K0.47Na0.53NbO3 (poled along pseudocubic [001]) by measurement -> piezoelectric coefficient d31 -40 pC/N